Reported measurements

compound	isomer shift (lab-measured) [mm/s]
NaSbClF3(H2O) (relative to InSb, for Sb)	-3.76
Cu2HgSnSe4 (relative to BaSnO3 source, for Sn)	1.65
Fe8(OH)16CO3 (green rust GR1, Fe(III) doublet D3, vs alpha-Fe at ambient, for Fe, 78 K)	0.47
AuSe (powder, β, against Pt metal source, Au(III) site, side-by-side doublet fit, minor α-AuSe and Au impurity, for Au)	2